By experiment, one obtains for ThO2 (273 to 1100 K) a linear thermal expansion coefficient of 9.24 10⁻⁶/K. By experiment, one obtains for Al2O3 (ceramic, substrate ceramic, density 3.76 g/cm3) a linear thermal expansion coefficient of 6.7 10⁻⁶/K.